Measured properties

Experiment gives Si (ion-implanted impurity, for V) a defect level below the conduction band of 0.49 eV. Experiments find that Si (double donor, substitutional, for Te) has a defect level below the conduction band of 0.2 eV. Experiments find that Si (acceptor, for Fe-Zn pair) has a defect level below the conduction band of 0.47 eV. Experiment gives Si (for AgHx complex) a defect level below the conduction band of 0.45 eV. Experiment gives GaP (donor, for Se) a defect level below the conduction band of 0.105 eV. Experiment gives ZnSe (for Se vacancy) a defect level below the conduction band of 0.7 eV. Experiment gives Si (electron irradiated, for vacancy-phosphorus complex (E-centre)) a defect level below the conduction band of 0.4 eV. Experiments find that Si (electron trap, quenched, for Ni) has a defect level below the conduction band of 0.43 eV. Experiment gives SiC (P63mc, film, 4H, donor level, EH6/7 centre, for C vacancy) a defect level below the conduction band of 1.55 eV. Experiment gives Si (acceptor, -/0 transition, B configuration, for interstitial carbon-substitutional carbon pair (CiSiCs)) a defect level below the conduction band of 0.11 eV. Experiments find that Si (proton-irradiated n-type, for vacancy-oxygen complex) has a defect level below the conduction band of 0.18 eV. Experiment gives Ge (diamond, donor, substitutional, for P) a defect level below the conduction band of 0.012 eV. Experiments find that GaP (isoelectronic electron trap, approximate, for Zn-O nearest-neighbour complex) has a defect level below the conduction band of 0.3 eV. Experiments find that Si (irradiated, pulled crystal, for oxygen-vacancy pair) has a defect level below the conduction band of 0.17 eV. Experiment gives Si (negative-U center, for B interstitial) a defect level below the conduction band of 0.15 eV. Experiments find that GaAs (donor, labelled EL2, for O) has a defect level below the conduction band of 0.82 eV.